formula, source, piezoelectric coefficient d15 [pC/N]
NaNO2, experimental, 9.3
PbTiO3 (tetragonal (4mm)), experimental, 62
AlN (film), experimental, 4
"BaTiO3 (ceramic, polarized ceramic)", experimental, 270
"Ba0.917Ca0.083TiO3 (ceramic, poled, low signal, 298 K)", experimental, 242
"Pb(Ti0.46Zr0.54)O3 (ceramic, perovskite, rhombohedral, poled)", experimental, 440
"K0.45Na0.55NbO3 (ceramic, poled ceramic, 298 K)", experimental, 168
"BaTiO3 (ceramic, poled, low signal, 298 K)", experimental, 260